Reported measurements

Measurements on UGa2 (congruent) yield a melting point of 1355 °C.
Measurements on Cr2O3 (R-3c, corundum) yield a melting point of 2440 °C.
By experiment, one obtains for P4S3 (orthorhombic) a melting point of 173 °C.
By experiment, one obtains for ThN (Fm-3m, rock salt) a melting point of 2820 °C.
By experiment, one obtains for PaCl5 (C2/c, monoclinic) a melting point of 306 °C.
Measurements on Ba3WO6 (congruent) yield a melting point of 1770 °C.
By experiment, one obtains for Sr5(PO4)3Cl (hexagonal) a melting point of 1625 °C.
Measurements on Mn2Sn (P63/mmc, hexagonal, NiAs type, incongruent) yield a melting point of 897 °C.
By experiment, one obtains for LaS (Fm-3m, NaCl type) a melting point of 2327 °C.
By experiment, one obtains for Rb2MoO4 a melting point of 958 °C.
By experiment, one obtains for Ar (fcc) a melting point of -189.38 °C.
By experiment, one obtains for LiYF4 a melting point of 820 °C.
Measurements on Zr (commercial purity, approximate) yield a melting point of 1855 °C.
By experiment, one obtains for CaF2 a melting point of 1392 °C.
Measurements on KFeCl4 yield a melting point of 251 °C.
By experiment, one obtains for Ga3Lu5 (congruent) a melting point of 1420 °C.
By experiment, one obtains for SrV2O6 a melting point of 658 °C.
By experiment, one obtains for Li2Mo3O10 a melting point of 559 °C.
By experiment, one obtains for FeCr2O4 (Fd-3m, spinel) a melting point of 2160 °C.
Measurements on Pb(Zn0.3033Nb0.6067Ti0.09)O3 (perovskite, approximate) yield a melting point of 1250 °C.
Measurements on V (bcc) yield a melting point of 1920 °C.
By experiment, one obtains for IF7 (under pressure, sublimes at 1 atm) a melting point of 5.5 °C.
By experiment, one obtains for Na2SO4 (anhydrous salt) a melting point of 880 °C.
Measurements on Zn (approximate) yield a melting point of 420 °C.
By experiment, one obtains for TlAsS2 a melting point of 260 °C.
Measurements on CoCl2 (hexagonal, in HCl gas) yield a melting point of 724 °C.
By experiment, one obtains for Na2CrO4 a melting point of 780 °C.
Measurements on NaH2PO3(H2O)2.5 yield a melting point of 42 °C.
Measurements on K2GdCl5 (incongruent) yield a melting point of 542 °C.
Measurements on LuF3 (orthorhombic) yield a melting point of 1182 °C.
By experiment, one obtains for SiClF3 a melting point of -142 °C.
By experiment, one obtains for Th2Nb2O9 (β) a melting point of 1341 °C.